| formula | density [g/cm³], measured |
|---|---|
| KZnBP2O8 (monoclinic, calculated from X-ray cell) | 2.991 |
| FeOOH (goethite (α)) | 4.27 |
| FeS (P-62c, troilite, 298 K) | 4.74 |
| Mo2S3 (P21/m) | 5.806 |
| Te3Cl2 (P21/c, X-ray density) | 4.98 |
| TaC | 14.4 |
| Na0.6Sr0.2Zr2(PO4)3 (R-3c, ceramic, X-ray density) | 3.23 |
| Al2O3 | 3.972 |
| Pt (cubic, 298 K) | 21.457 |
| EuFeO3 (Pnma, orthorhombic) | 7.34 |
| Al2Te3 (hexagonal) | 4.54 |
| Ca5(PO4)3F (apatite) | 3.2 |